formula & method & bulk modulus [GPa] \\
\hline
Si3N4 (γ) & experiment & 308 \\
PbS (polycrystal, cubic, isotropic average from single-crystal data, 293 K) & experiment & 62 \\
MgSiO3 (powder, perovskite, K' assumed 4) & experiment & 258 \\
LiBr & experiment & 24.1 \\
NaAlSi2O6 (jadeite, isothermal, K'=3.4) & experiment & 136 \\
TiO2 (I41/amd, anatase) & experiment & 179 \\
InSe (Fm-3m, powder, rock-salt, high-pressure phase, extrapolated to zero pressure) & experiment & 51.2 \\
Al (isothermal, 450 K) & experiment & 67.8 \\
Nb (isothermal, 298 K) & experiment & 169 \\
H2O (Pn-3m, ice VII, Birch-Murnaghan fit, extrapolated to zero pressure, 300 K) & experiment & 21.1 \\
LiF (polycrystal, cubic, 293 K) & experiment & 67 \\
Al72Pd19.5Mn8.5 (icosahedral quasicrystal) & experiment & 118 \\
Mo (Im-3m, polycrystal, bcc) & experiment & 263 \\
Pd (cubic, from single-crystal elastic constants, 80 K) & experiment & 195.6 \\
Ti2SC (MAX 211) & experiment & 191 \\
Al2O3 (R-3c, ceramic, α (corundum), 99.9% pure) & experiment & 228 \\
Al2O3 (R-3c, powder, corundum, isothermal, ruby) & experiment & 253 \\
CaMoO4 (powellite, adiabatic, 298 K) & experiment & 81 \\
Ag (from single-crystal elastic constants, 550 K) & experiment & 97.8 \\
Se (isothermal, 298 K) & experiment & 9.1 \\
HgTe (from measured single-crystal stiffnesses, 290 K) & experiment & 43.7 \\
CsBr (Pm-3m, cesium chloride, from stiffness constants) & experiment & 15.93 \\
PbF2 (Fm-3m, fluorite) & experiment & 61 \\
Tm2O3 (791 K) & experiment & 123 \\
Co (298 K) & experiment & 191 \\
Ge (from single-crystal stiffnesses, 373 K) & experiment & 74.6 \\
RhSb3 (powder, Birch fit below 10 GPa, pressure derivative fixed at 6, 298 K) & experiment & 95 \\
Al2SiO5 (andalusite, Voigt average from single-crystal constants) & experiment & 165.9 \\
SrSO4 (celestite, adiabatic, 298 K) & experiment & 81.8 \\
Mg2SiO4 (β, adiabatic, Voigt-Reuss-Hill average, 298 K) & experiment & 174 \\
Pb0.965Tl0.035 (from single-crystal elastic constants, 296 K) & experiment & 44.3 \\
Na0.76Ca0.24Al1.24Si2.76O8 (plagioclase, adiabatic, 298 K) & experiment & 62 \\